Measured properties

compound & method & superconducting temperature [K] \\
\hline
Zn (nominal value) & experiment & 0.85 \\
Nb3Sn (cubic) & experiment & 18 \\
PtSi (Pnma, MnP type, oP8) & experiment & 0.9 \\
NbPS (orthorhombic, high-pressure phase) & experiment & 12.5 \\